Experimental results

In the laboratory, ErSb (Fm-3m, NaCl type, 4f, 3M10 final state, vs Fermi level, for Er) shows a core-level binding energy of 10.2 eV.
According to lab measurements, Si3N4 (1s, for N) has a core-level binding energy of 397.7 eV.
In the laboratory, SrTiO3 (1s, bulk component, for O) shows a core-level binding energy of 530.4 eV.
According to lab measurements, BaRuO4 (3d5/2, for Ru) has a core-level binding energy of 285.4 eV.
According to lab measurements, Pb2P2S6 (2p3/2, C 1s at 285.0 eV, for S) has a core-level binding energy of 161.8 eV.
According to lab measurements, V2O3 (O 1s, for O) has a core-level binding energy of 530.1 eV.
According to lab measurements, Sc (L1 (2s), relative to Fermi level, for Sc) has a core-level binding energy of 496.4 eV.
In the laboratory, Y0.90Ca0.10MnO3 (3d5/2, C 1s at 284.8 eV, for Y) shows a core-level binding energy of 156.6 eV.
In the laboratory, SN (2p1/2, polymeric (SN)x, for S) shows a core-level binding energy of 164.5 eV.
According to lab measurements, Ce (4d, spin-orbit pair not separated, for Ce) has a core-level binding energy of 109 eV.
In the laboratory, Mo ((100) face, 3d5/2, surface-atom component of clean surface, not bulk, for Mo) shows a core-level binding energy of 227.5 eV.
According to lab measurements, Ga2O3 (film, β, 3d, film 3-4 nm thick, for Ga) has a core-level binding energy of 21.4 eV.